Task: give the experimental result for Mg (P63/mmc, powder, hcp, minority phase in hydrogen-cycled Mg-Ni-Cu alloy).
Answer: unit cell a = 3.213 Å, c = 5.218 Å

Task: give the experimental result for MgCu2 (Fd-3m, cubic Laves, MgCu2 type).
Answer: unit cell a = 7.05 Å

Task: give the experimental result for LaB6 (Pm-3m, CaB6 type).
Answer: unit cell a = 4.17 Å

Q: What unit cell has been measured for Pu2C3 (body-centred cubic)?
A: a = 8.126 Å.

Q: What unit cell has been measured for Y3Al5O12 (Ia-3d, powder, garnet, Ce-doped, annealed at 1373 K, crystalline component)?
A: a = 12.044 Å.

Task: give the experimental result for FeSi2 (tetragonal).
Answer: unit cell a = 2.684 Å, c = 5.128 Å

Q: What unit cell has been measured for Si (boron-doped, 1e20 cm-3)?
A: a = 5.426 Å.

Task: give the experimental result for Mg6Cr2(OH)16CO3(H2O)4 (R-3m, stichtite).
Answer: unit cell a = 6.18 Å, c = 46.38 Å

Task: give the experimental result for CrSO4(H2O)3.
Answer: unit cell a = 5.706 Å, b = 13.211 Å, c = 7.485 Å

Task: give the experimental result for SiO2 (β-tridymite, hexagonal high-temperature phase).
Answer: unit cell a = 5.03 Å, c = 8.22 Å

Task: give the experimental result for Ca2MnO3.7F0.3 (I4/mmm, powder, K2NiF4 type, along a, 298 K).
Answer: unit cell a = 3.719 Å

Q: What unit cell has been measured for Ti26Mn51V20Zr3 (P63/mmc, C14 Laves)?
A: a = 4.859 Å, c = 8.001 Å.

Task: give the experimental result for YBa2Cu3O7 (layered defect perovskite, oxygen-deficient O7-x).
Answer: unit cell a = 3.82 Å, b = 3.88 Å, c = 11.63 Å

Q: What unit cell has been measured for Al4K12P8?
A: a = 8.871 Å, b = 11.879 Å, c = 15.28 Å.

Task: give the experimental result for Y0.85Ca0.15Ba2Cu2.85Ni0.15O7 (ceramic, nominal composition, oxygen content 7-delta).
Answer: unit cell a = 3.836 Å, b = 3.879 Å, c = 11.676 Å

Task: give the experimental result for U2O5 (orthorhombic).
Answer: unit cell a = 8.29 Å, b = 31.71 Å, c = 6.73 Å

Q: What unit cell has been measured for Cd3As2 (As2Cd3 type (tI160))?
A: a = 12.67 Å, c = 25.48 Å.

Q: What unit cell has been measured for Y3Fe27.2Cr1.8H3.8 (powder)?
A: a = 10.625 Å, b = 8.528 Å, c = 9.686 Å.

Task: give the experimental result for Gd3Al5O12 (Ia-3d, garnet).
Answer: unit cell a = 12.133 Å

Q: What unit cell has been measured for MgO (Fm-3m, periclase)?
A: a = 4.212 Å.

Q: What unit cell has been measured for Rb3C60 (fcc)?
A: a = 14.436 Å.

Q: What unit cell has been measured for Ca5In9Sn6 (P63/mmc, hexagonal)?
A: a = 6.709 Å, c = 26.948 Å.

Q: What unit cell has been measured for SrCr0.5Mo0.5O3 ((NH4)3FeF6 type)?
A: a = 7.82 Å.

Q: What unit cell has been measured for Al2SiO5 (orthorhombic, 298 K)?
A: a = 7.485 Å, b = 7.674 Å, c = 5.77 Å.

Task: give the experimental result for Na0.4003Ca0.5997Mg0.3202Fe0.6798Si2O6 (pyroxene, synthetic).
Answer: unit cell a = 9.733 Å, b = 8.899 Å, c = 5.269 Å

Task: give the experimental result for Mg1.8Fe0.2SiO4 (olivine).
Answer: unit cell a = 10.26 Å, b = 6 Å, c = 4.77 Å

Task: give the experimental result for HgBa2Ca4Cu5O12 (Hg-1245, annealed in 2000 bar oxygen at 300 C, optimally doped).
Answer: unit cell a = 3.85 Å, c = 22.157 Å

Q: What unit cell has been measured for Tb3In5S12 (monoclinic, unique axis c)?
A: a = 10.998 Å, b = 21.259 Å, c = 3.897 Å.

Task: give the experimental result for LiB3O5.
Answer: unit cell a = 8.46 Å, b = 7.38 Å, c = 5.13 Å

Task: give the experimental result for CrBe2 (P63/mmc, C14).
Answer: unit cell a = 4.26 Å, c = 6.96 Å

Q: What unit cell has been measured for TbB4 (tetragonal)?
A: a = 7.119 Å, c = 4.029 Å.

Q: What unit cell has been measured for Al2CuO4 (Fd-3m, spinel structure)?
A: a = 8.06 Å.